Measured properties

## InSb (acceptor, singly ionized, for Ag)
Experimental results
defect level above the valence band: 27 meV

## InN (film, acceptor, Mg below 1e18 cm-3, for Mg)
Experimental results
defect level above the valence band: 61 meV

## Ge (double acceptor, gamma-irradiated at 280 K, Sb doped, for divacancy-Sb complex)
Experimental results
defect level above the valence band: 120 meV

## SiC (P63mc, 4H, acceptor, shallowest reported, for Al, 300 K)
Experimental results
defect level above the valence band: 200 meV

## ZnSe (film, acceptor, shallow, corrected to unstrained ZnSe, for Li)
Experimental results
defect level above the valence band: 114.2 meV

## Ge (acceptor, approximate value, for B)
Experimental results
defect level above the valence band: 10 meV

## GaN (film, acceptor, thermal activation energy, for Mg)
Experimental results
defect level above the valence band: 198 meV

## GaAs (for Cu)
Experimental results
defect level above the valence band: 150 meV